Reported measurements

Experiments find that Co0.68Ni0.32 (intrinsic fault, 298 K) has a stacking-fault energy of 0.011 J/m².
Experiment gives Ag0.9In0.1 a stacking-fault energy of 0.004 J/m².
Experiment gives TiAl (P4/mmm, L1_0, superlattice intrinsic stacking fault (SISF) on {111}, 873 K) a stacking-fault energy of 0.06 J/m².
Experiments find that SiC (6H) has a stacking-fault energy of 0.0029 J/m².
Experiments find that Ni0.801Co0.199 (intrinsic fault, 298 K) has a stacking-fault energy of 0.12 J/m².
Experiment gives CrMnFeCoNi a stacking-fault energy of 0.03 J/m².
Experiments find that Th (intrinsic) has a stacking-fault energy of 0.12 J/m².
Experiment gives Ag0.98Sn0.02 a stacking-fault energy of 0.013 J/m².